ZnHg₃S₂Cl₄
Band-gap energy: 2.65 eV

Hg
Band-gap energy: 0 eV

HgGaInS₄
Band-gap energy: 2.41 eV

RbHg
Band-gap energy: 0 eV